| Material | $E_g$ (eV) |
|---|---|
| TiAl | 0 |
| Ti2S | 0 |